{"formula": "K4Ru2OCl10 (tetragonal)", "source": "measured", "unit cell": "a = 7.1 Å, c = 16.95 Å"}
{"formula": "Cs2NaFeF6 (R-3m, Cs2NaCrF6 type)", "source": "measured", "unit cell": "a = 6.267 Å, c = 30.48 Å"}
{"formula": "Ti (β, cI2)", "source": "measured", "unit cell": "a = 3.313 Å"}
{"formula": "C60 (fcc fullerite, polymerized, quenched from 9.5 GPa, 650 K)", "source": "measured", "unit cell": "a = 12.98 Å"}